Laboratory data

SiC (ceramic, hot-pressed, 2% B4C additive, Ceradyne 146I, 298 K) | experimental | Young's modulus 450 GPa
Ni (polycrystal, commercially pure Nickel 200, 201, 75 K) | experimental | Young's modulus 221 GPa
Ti4AlN3 (polycrystal, less than 1 vol% TiN) | experimental | Young's modulus 310 GPa
NbC | experimental | Young's modulus 500 GPa
MgO (average value) | experimental | Young's modulus 276 GPa
Ta (1273 K) | experimental | Young's modulus 152 GPa
Ge (along [100], 73 K) | experimental | Young's modulus 104 GPa
TiO2 (tetragonal) | experimental | Young's modulus 283 GPa
As38.7Se61.3 (amorphous) | experimental | Young's modulus 17 GPa
Be (high-purity block) | experimental | Young's modulus 314 GPa
Cu (polycrystal, cold-rolled then recrystallized textured sheet, along rolling direction) | experimental | Young's modulus 69 GPa
Ir (Fm-3m, fcc, 293 K) | experimental | Young's modulus 517 GPa
Ti (purity above 99%, 296 K) | experimental | Young's modulus 104 GPa
Tl (polycrystal, 298 K) | experimental | Young's modulus 7.9 GPa
Fe (polycrystal, α) | experimental | Young's modulus 206 GPa
Al2O3 (R-3c, ceramic, α (corundum), flexural modulus, 99% Al2O3 ceramic, 298 K) | experimental | Young's modulus 370 GPa